For OsZr, the band gap is zero.

The accepted value for the band gap of ZrSSe is 1.46 eV.